Laboratory data

composition, source, thermal conductivity [W/(m K)]
"Al2O3 (sapphire, 60° orientation, 273 K)", measured, 46
"ZnO (ceramic, yellow, bulk density 5.28 g/cm3, 366 K)", measured, 25.3
"Ti2AlN (211 MAX phase, 298 K)", measured, 60
"Y (polycrystal, 173.2 K)", measured, 16.5
"B4C (ceramic, rhombohedral, hot pressed)", measured, 27.2
Al (commercial-purity 1060 aluminium), measured, 217.3
"BeO (ceramic, 94% dense, 298 K)", measured, 285
NdB6 (293 K), measured, 47.3
Al2O3 (100 K), measured, 400
"Si0.7Ge0.3 (n-type, resistivity 0.85e-5 ohm m, 300 K)", measured, 4.59
"Mg2SiO4 (Pnma, forsterite, Cr4+-doped laser crystal)", measured, 8
"Si3N4 (ceramic, with 1% MgO, 298 K)", measured, 30